Laboratory data

S (native, 323.5 to 351 K) | experimental | volume thermal expansion coefficient 259 10⁻⁶/K
Mg2SiO4 (forsterite, approximate high-temperature value) | experimental | volume thermal expansion coefficient 38 10⁻⁶/K
Al2O3 (300 K) | experimental | volume thermal expansion coefficient 16.2 10⁻⁶/K
Fe (298 K) | experimental | volume thermal expansion coefficient 35.6 10⁻⁶/K
KAlSi3O8 (orthoclase, 293 to 1273 K) | experimental | volume thermal expansion coefficient 9.7 10⁻⁶/K
Mg2SiO4 (298 K) | experimental | volume thermal expansion coefficient 27.2 10⁻⁶/K
KBr (298 K) | experimental | volume thermal expansion coefficient 115.5 10⁻⁶/K
Gd3Ga5O12 | experimental | volume thermal expansion coefficient 24 10⁻⁶/K
Al2O3 (1500 K) | experimental | volume thermal expansion coefficient 28 10⁻⁶/K
ZnF2 | experimental | volume thermal expansion coefficient 29 10⁻⁶/K
H2O (P63/mmc, ice Ih, 223 K) | experimental | volume thermal expansion coefficient 130 10⁻⁶/K
SiO2 (coesite, 1073 K) | experimental | volume thermal expansion coefficient 14 10⁻⁶/K
MgHfW3O12 (Pnma, orthorhombic, 400 to 873 K) | experimental | volume thermal expansion coefficient -3.7 10⁻⁶/K
LiF (Fm-3m, rock salt) | experimental | volume thermal expansion coefficient 97.83 10⁻⁶/K
Fe (solid at the melting point) | experimental | volume thermal expansion coefficient 57 10⁻⁶/K
Ga (orthorhombic, 273 to 293 K) | experimental | volume thermal expansion coefficient 59.8 10⁻⁶/K